Experimental results

Researchers measured GaN (F-43m, zincblende) and found that its electron mass is 0.16 m_e.

When Si (band curvature mass, longitudinal, 298 K) is measured, the electron mass is 0.9 m_e.

Researchers measured InN0.024As0.976 (film, 3.2e+18 carriers per cm³, 298 K) and found that its electron mass is 0.068 m_e.

Researchers measured CrSi2 (P6222, C40, density-of-states) and found that its electron mass is 12 m_e.

Researchers measured AgBr (polaron mass) and found that its electron mass is 0.288 m_e.

When Si (Fd-3m, diamond, X valley, low temperature, longitudinal) is measured, the electron mass is 0.916 m_e.

When Si (Fd-3m, diamond, X valley, transverse, 300 K) is measured, the electron mass is 0.1905 m_e.

When Si (effective mass for motion in the plane of a 2D electron layer at the Si/SiO2 interface) is measured, the electron mass is 0.19 m_e.